Experiment gives ErCa4O(BO3)3 a piezoelectric coefficient d26 of 8 pC/N.